Measured properties

compound	defect level above the valence band (measured) [eV]
Ge (acceptor, for Cu)	0.31
Ge (substitutional, donor (+/0), apparent activation energy, for Co)	0.086
SiC (R3m, 15R, acceptor, shallow boron level, for B)	0.39
Si (acceptor-like, p-type, Se-ion implanted and annealed, for divacancy)	0.2
Si (shallow level, p-type, approximate, for dislocation network)	0.1
Si (for Ba)	0.5
GaAs (acceptor, one of five levels, for Cu)	0.14
SiC (P63mc, 4H, +/0 transition, optical threshold, tentative assignment, high-purity semi-insulating, for C vacancy)	1.5